Reported measurements

Nd5Co19B6 (P6/mmm, 298 K) by measurement -> unit cell a = 5.133 Å
Nb3Al2N (P4132, β-Mn type (A13), approximate value, nonstoichiometric nitride) by measurement -> unit cell a = 7.031 Å
LaF3 (hexagonal) by measurement -> unit cell a = 7.134 Å
Cs (Im-3m, bcc, 293 K) by measurement -> unit cell a = 6.16 Å
CaMg5(CO3)(PO4)3(OH) (heneuite) by measurement -> unit cell a = 6.311 Å, b = 10.843 Å, c = 8.676 Å
SrBiO3 (powder, monoclinic distorted perovskite, Sr-rich sample, Sr partly on Bi site) by measurement -> unit cell a = 5.948 Å, b = 6.095 Å, c = 8.485 Å
Cu3Sr8In4N5 (orthorhombic) by measurement -> unit cell a = 3.816 Å, b = 12.437 Å, c = 18.902 Å
YBaSrCu3O7 (ceramic, orthorhombic distorted perovskite, oxygen content 7-y, y not determined; sintered in air) by measurement -> unit cell a = 3.817 Å, b = 3.88 Å, c = 11.638 Å
MgGd (Pm-3m, CsCl type) by measurement -> unit cell a = 3.82 Å
Ba(Zn0.5U0.5)O3 (Fm-3m, (NH4)3FeF6 type) by measurement -> unit cell a = 8.397 Å
BaF2 by measurement -> unit cell a = 6.184 Å
Cd (distorted hcp, 299 K) by measurement -> unit cell a = 2.979 Å, c = 5.618 Å
Na2TbO3 (α, cubic) by measurement -> unit cell a = 4.74 Å
EuMnO3 by measurement -> unit cell b = 5.853 Å, c = 7.448 Å
Cu(OH)IO3 (salesite) by measurement -> unit cell a = 10.8 Å, b = 6.71 Å, c = 4.79 Å
Li4MgGe2S7 (monoclinic) by measurement -> unit cell a = 16.872 Å, b = 6.711 Å, c = 10.156 Å
In2Se3 (layered structure) by measurement -> unit cell a = 4.025 Å
NiTe (hP4) by measurement -> unit cell a = 3.98 Å
Bi2S3 (bismuthinite, Pbnm setting) by measurement -> unit cell a = 11.115 Å, b = 11.25 Å, c = 3.97 Å
Re (hexagonal) by measurement -> unit cell a = 2.758 Å
Na2Ge2S5 (orthorhombic) by measurement -> unit cell b = 12.852 Å
HgS (α-HgS) by measurement -> unit cell a = 4.149 Å, c = 9.495 Å
ErRh3B2 (ErIr3B2 type) by measurement -> unit cell a = 5.362 Å, b = 9.288 Å, c = 3.099 Å
Ca2(HSeO3)2(Se2O5) by measurement -> unit cell a = 14.719 Å, b = 7.059 Å, c = 11.793 Å